Experimental results

I (standard enthalpy of atomization, 298 K) was studied experimentally, and its cohesive energy equals 1.107 eV per atom.

As measured, Fe (heat of vaporisation to atoms) is found to have a cohesive energy of 4.31 eV per atom.

In (heat of atomization) was studied experimentally, and its cohesive energy equals 2.53 eV per atom.

Mo was studied experimentally, and its cohesive energy equals 6.82 eV per atom.